Measurements on MgO (cubic) yield a unit cell of a = 4.2 Å. By experiment, one obtains for TlLa5Se8 (I-43d, Th3P4 type) a unit cell of a = 9.14 Å.